Measured properties

SiO2 (α-quartz, constant electric field, adiabatic, 300 K) by measurement -> elastic constant C14 -18 GPa
Sb (295 K) by measurement -> elastic constant C14 21 GPa